Laboratory data

| formula | density [g/cm³], measured |
|---|---|
| SiO2 (298 K) | 2.648 |
| Lu2Si2O7 (Ce-doped scintillator) | 6.23 |
| Cu0.58Ni0.42 (constantan, 60 Cu 40 Ni by weight) | 8.88 |
| LiAlB14 (Imma, orthorhombic, 300 K) | 2.46 |
| KPbPS4 (orthorhombic, calculated from lattice parameters) | 3.665 |
| CeB6 | 4.8 |
| MoSi2 (ceramic, 0 to 5% porosity) | 6.2 |
| MgAl2O4 (cubic, theoretical density) | 3.59 |
| CaMnSiO4 (Pnma, glaucochroite, X-ray density from cell) | 3.488 |
| Al2O3 (298 K) | 3.987 |
| CuF2(H2O)2 (C2/m, direct density measurement, 298 K) | 2.93 |
| MnWO4 (P2/c, hübnerite) | 7.2 |